Experimental results

compound	Poisson's ratio (measured)
SiC (ceramic, commercial sintered ceramic)	0.17
ZnSe (CVD, Raytheon Raytran)	0.28
Cr3C2 (orthorhombic)	0.28
MgO (cubic)	0.19
Hf (polycrystal, arc-melted iodide hafnium)	0.328
Al2O3 (typical value)	0.26
Bi12SiO20	0.28
SrSO4 (Pnma, celestine)	0.38